- SmS (Fm-3m, powder, NaCl type, relative to 149Eu in EuF3 source; semiconducting phase, for Sm, 298 K): isomer shift (lab-measured) -0.72 mm/s
- I2O4 (129I, relative to ZnTe; site with coupling +3016 MHz, for I, 80 K): isomer shift (lab-measured) 2.65 mm/s
- SnO (relative to β-Sn, for Sn, 77 K): isomer shift (lab-measured) 0 mm/s
- NpBr4 (relative to NpO2, for Np, 4.2 K): isomer shift (lab-measured) 3.3 mm/s